Researchers measured LiBr (isothermal, 298 K) and found that its bulk modulus is 23.52 GPa. When SiC (ceramic, α, sintered, 293 K) is measured, the bulk modulus is 203 GPa.